Experimental results

composition, source, density [g/cm³]
AgBiS2 (516 K), measured, 6.86
NH4I (288 to 298 K), measured, 2.56
"EuErCuTe3 (Cmcm, KZrCuS3 type, X-ray density, 293 K)", measured, 7.367
"Sm (alpha, rhombohedral)", measured, 7.54
"Be3Al2Si6O18 (P6/mcc, beryl)", measured, 2.7
"Nd2O3 (Ia-3, bixbyite)", measured, 6.63
S (β), measured, 1.943
"SnTe3O8 (cubic, calculated from lattice parameter)", measured, 6.02